Reported measurements

## Rb2HfF6 (P-3m1, powder, hexagonal)
Experimental results
unit cell: a = 6.14 Å, c = 4.82 Å